Reported measurements

Experiment gives Er (heat of sublimation at 25 C, 298 K) a cohesive energy of 317.1 kJ/mol.
Experiments find that CuO (atomisation enthalpy at 298 K, 298.15 K) has a cohesive energy of 744.8 kJ/mol.
Experiment gives Si (enthalpy of atomisation at 298 K, 298 K) a cohesive energy of 446 kJ/mol.
Experiments find that TaC has a cohesive energy of 1635 kJ/mol.
Experiments find that Cu (heat of atomization) has a cohesive energy of 339 kJ/mol.
Experiment gives Tm (sublimation enthalpy to monatomic gas at 298 K, 298 K) a cohesive energy of 232.2 kJ/mol.
Experiments find that Hg (solid, sublimation enthalpy at 0 K, 0 K) has a cohesive energy of 64.44 kJ/mol.
Experiments find that Cs (enthalpy of atomization at 298 K, from standard state, 298 K) has a cohesive energy of 78.2 kJ/mol.
Experiments find that K (enthalpy of atomization) has a cohesive energy of 89.2 kJ/mol.
Experiment gives Th (standard enthalpy of atomisation) a cohesive energy of 598.3 kJ/mol.
Experiment gives Bi (enthalpy of atomization at 298.15 K, 298.15 K) a cohesive energy of 207.1 kJ/mol.
Experiments find that Bi (atomisation energy) has a cohesive energy of 207 kJ/mol.